- NaAlSi3O8 (albite, from specific gravity): density (experimental) 2.605 g/cm³
- ScSi (Cmcm, CrB type): density (experimental) 3.36 g/cm³
- Mg4Al8Si2O20 (sapphirine): density (experimental) 3.493 g/cm³
- Pb2Hg (I4/mmm, leadamalgam, from X-ray cell): density (experimental) 11.98 g/cm³
- LiIO3 (293 K): density (experimental) 4.48 g/cm³
- TiC (298 K): density (experimental) 4.94 g/cm³
- Al2SiO5 (Pnma, sillimanite, specific gravity): density (experimental) 3.2 g/cm³
- CdSeO4(H2O)2 (orthorhombic, 298 K): density (experimental) 3.63 g/cm³
- KFe(SO4)2(H2O) (P21/m, krausite, calculated from X-ray cell): density (experimental) 2.839 g/cm³
- Yb (one of several solid forms): density (experimental) 6.98 g/cm³
- Ag2Se (P212121, orthorhombic, 373 K): density (experimental) 8.175 g/cm³
- Mg (polycrystal, 99.9% purity, cast and hot extruded): density (experimental) 1.738 g/cm³
- Ru (one of several solid forms): density (experimental) 12.45 g/cm³
- ZrSiO4 (I41/amd, zircon, 298 K): density (experimental) 4.669 g/cm³
- I2 (Cmce, A14 (orthorhombic)): density (experimental) 4.932 g/cm³
- Al (given as specific gravity): density (experimental) 2.69 g/cm³
- HgSO4 (orthorhombic, 298 K): density (experimental) 6.47 g/cm³
- Cs2O3 (I-43d, cubic D7_3): density (experimental) 4.25 g/cm³
- U (100% theoretical density): density (experimental) 19 g/cm³
- CaCl2 (288 K): density (experimental) 2.152 g/cm³
- NiSe (R3m, mäkinenite): density (experimental) 7.23 g/cm³
- PbCO3 (Pnma, cerussite (aragonite type), calculated from X-ray cell): density (experimental) 6.582 g/cm³
- Co (specific gravity 60/60 F, 289 K): density (experimental) 8.9 g/cm³
- Rb2S (293 K): density (experimental) 2.91 g/cm³
- AlBr3 (P21/c): density (experimental) 3.29 g/cm³
- LuBO3 (Ce-doped): density (experimental) 6.8 g/cm³
- Ca9Si6O18H2(OH)8(H2O)6 (jennite, natural, Fuka specimen): density (experimental) 2.33 g/cm³
- Ac (fcc, 298 K): density (experimental) 10.03 g/cm³
- CrI3 (hexagonal): density (experimental) 5.32 g/cm³
- Mg (873 K): density (experimental) 1.66 g/cm³
- Be2SiO4 (R-3, phenakite, specific gravity of natural gem): density (experimental) 2.95 g/cm³
- Lu (P63/mmc, hcp, 298 K): density (experimental) 9.849 g/cm³